Table 4. Forbidden gap of some solids
Material	E_g (eV)
Ga2S3	2.84
NiS2	0.27